{"formula": "Fe (Im-3m, α, bcc, paramagnetic range, for Mn)", "source": "measured", "diffusion prefactor D0 [cm²/s]": 0.35}